BaSmCo1.8Fe0.2O6 (double perovskite, oxygen-deficient (O6-delta), low-temperature range, 303 to 743 K) by measurement -> linear thermal expansion coefficient 18.4 10⁻⁶/K
NH4H2PO4 (I-42d, in the basal plane) by measurement -> linear thermal expansion coefficient 27.2 10⁻⁶/K
Sn (along c, 273 to 373 K) by measurement -> linear thermal expansion coefficient 30.9 10⁻⁶/K
Al (commercial purity, 293 K) by measurement -> linear thermal expansion coefficient 22.5 10⁻⁶/K
YBa2Cu4O8 (along c, 293 K) by measurement -> linear thermal expansion coefficient 18 10⁻⁶/K
Al (commercially pure, 293 K) by measurement -> linear thermal expansion coefficient 22.9 10⁻⁶/K
Na2Zr2SiP2O12 (NaSICON, along c, 298 to 1273 K) by measurement -> linear thermal expansion coefficient 20.88 10⁻⁶/K
Ho5Co6Sn18 (I41/acd, polycrystal, Tb5Rh6Sn18 type, along c, 295 to 753 K) by measurement -> linear thermal expansion coefficient 14.8 10⁻⁶/K
Be (mean coefficient, 1111 K) by measurement -> linear thermal expansion coefficient 19.8 10⁻⁶/K
Ti4AlN2.9 (413 MAX phase, along a) by measurement -> linear thermal expansion coefficient 9.6 10⁻⁶/K
Cu (oxygen-free high-conductivity) by measurement -> linear thermal expansion coefficient 16.7 10⁻⁶/K
ThO2 (1673 to 2243 K) by measurement -> linear thermal expansion coefficient 12.31 10⁻⁶/K